Values from experiment

RbGe2In0.5As3.5 (As(3)-As(4) chain, sites partly Ge, for As-As) | lab-measured | bond length 2.486 Å
Y3Ga5O12 (Ia-3d, garnet, octahedral site, for Ga-O) | lab-measured | bond length 1.995 Å
Mg2SiO4 (Pnma, forsterite, average over Mg2 site polyhedron, for Mg-O) | lab-measured | bond length 2.128 Å
Cd(SCN)2 (for Cd-S) | lab-measured | bond length 2.76 Å
CrK(SO4)2(H2O)12 (bond with O...O 2.66 A, angle 180 deg, for O-H) | lab-measured | bond length 1.03 Å
Cu (for Cu-Cu) | lab-measured | bond length 2.55 Å
SrAu2Ge2 (I4/mmm, ThCr2Si2 type, for Ge-Ge) | lab-measured | bond length 2.46 Å
InP (F-43m, zinc-blende, for In-P, 300 K) | lab-measured | bond length 2.54 Å
Na2HPO4 (average P-O bond length, for P-O) | lab-measured | bond length 1.55 Å
SrCr2O7 (P42/nmc, Cr(1), bridging O, for Cr-O) | lab-measured | bond length 1.71 Å
HI3O8 (I-OH bond in HOIO2 unit, for I-O) | lab-measured | bond length 1.9 Å
Al2Si2O5(OH)4 (Cc, dickite, mean over octahedral site Al(2), for Al-O) | lab-measured | bond length 1.9 Å
AgI (F-43m, zincblende, for Ag-I) | lab-measured | bond length 2.814 Å
YBa2Cu3O6 (P4/mmm, tetragonal, Cu1-O4 (apical) bond, for Cu-O, 298 K) | lab-measured | bond length 1.807 Å
Rh (Fm-3m, fcc, for Rh-Rh, 293 K) | lab-measured | bond length 2.689 Å
Cs2NaTbCl6 (for Tb-Cl) | lab-measured | bond length 2.69 Å
Rb3H(SeO4)2 (O coordinated by 3 metals only, for Se-O) | lab-measured | bond length 1.621 Å
NH4HF2 (solid, N to F distance across N-H...F hydrogen bond, for N-F) | lab-measured | bond length 2.82 Å
(AsCl4)(AsF6) (in AsCl4 cation, for As-Cl) | lab-measured | bond length 2 Å
Cr2O3 (R-3c, corundum type, shorter of two Cr-O distances, for Cr-O) | lab-measured | bond length 1.97 Å
SrO (for Sr-O) | lab-measured | bond length 2.581 Å
Tl (hcp, for Tl-Tl) | lab-measured | bond length 3.4 Å
CrK(SO4)2(H2O)12 (water 1, H1, for O-H) | lab-measured | bond length 1.02 Å
In2Mo6Te6 (hexagonal chain compound, mean of shortest intracluster distances, spread 0.06 A, for Mo-Mo) | lab-measured | bond length 2.69 Å
Fe4Al18Si8O46(OH)2 (C2/m, staurolite, mean of 6 bonds, Al1B site, for Al-O) | lab-measured | bond length 1.914 Å
HIO3 (α, I=O, second of two, for I-O) | lab-measured | bond length 1.82 Å
In2Ni21P6 (Fm-3m, Cr23C6 type, for Ni-P) | lab-measured | bond length 2.168 Å
Nd0.5Ca0.2Sr0.3MnO3 (Pnma, powder, orthorhombic perovskite, for Mn-O, 298 K) | lab-measured | bond length 1.949 Å
MnTe2 (Pa-3, pyrite structure, for Mn-Te) | lab-measured | bond length 2.9 Å
SeNb2F14 (P21/c, shortest of several Nb-F distances, terminal F, for Nb-F) | lab-measured | bond length 1.78 Å
Nb3Cl8 (P-3m1, α, within Nb3 triangle, for Nb-Nb) | lab-measured | bond length 2.81 Å
SnTe (Fm-3m, NaCl type, for Sn-Te) | lab-measured | bond length 3.16 Å